Laboratory data

Researchers measured HfC and found that its resistivity is 67 μΩ cm. When Pb (99.73% Pb, 298 K) is measured, the resistivity is 20.6 μΩ cm. When Cs (273 K) is measured, the resistivity is 18.83 μΩ cm. When Mo2C (hexagonal) is measured, the resistivity is 133 μΩ cm. When Be (293 K) is measured, the resistivity is 3.3 μΩ cm. Researchers measured Fe (75 K) and found that its resistivity is 0.54 μΩ cm. When Au (ccp, 273 K) is measured, the resistivity is 2.06 μΩ cm. Researchers measured YBa2Cu3O7 (film, 500 A film on LaAlO3, Tc 91.4 K, in the basal plane, 295 K) and found that its resistivity is 194 μΩ cm. When Li (300 K) is measured, the resistivity is 9.6 μΩ cm. When Os (along c, 600 K) is measured, the resistivity is 17.2 μΩ cm. Researchers measured Ag (Fm-3m, fcc, ideal resistivity, impurity part subtracted, 273.15 K) and found that its resistivity is 1.5 μΩ cm. When CoSi2 (film, 104 nm film on Si, As-implanted, annealed above 750 C, 298 K) is measured, the resistivity is 17 μΩ cm. When Pt0.826Rh0.174 (polycrystal, annealed, composition converted from wt%, 293 K) is measured, the resistivity is 19.2 μΩ cm. Researchers measured Zn (293 K) and found that its resistivity is 6 μΩ cm. When Al (rolled high-purity metal) is measured, the resistivity is 2.747 μΩ cm. Researchers measured Mo (298 K) and found that its resistivity is 5.18 μΩ cm. When Fe (amorphous, film, thin amorphous film) is measured, the resistivity is 150 μΩ cm. Researchers measured As (in the basal plane, 300 K) and found that its resistivity is 28.4 μΩ cm. When Al (99.9995%, annealed, RRR about 5000, 293 K) is measured, the resistivity is 2.65 μΩ cm. When Ti (hcp, 298 K) is measured, the resistivity is 43.5 μΩ cm. When WTe2 (Pmn21, orthorhombic, n-type, in the basal plane) is measured, the resistivity is 750 μΩ cm. When Cu0.955Mn0.045 (298 K) is measured, the resistivity is 15.56 μΩ cm. When K (electrical conductivity, 273 K) is measured, the resistivity is 6.13 μΩ cm. When C (graphite, artificial pyrolytic graphite, in the basal plane, 78 K) is measured, the resistivity is 25.9 μΩ cm.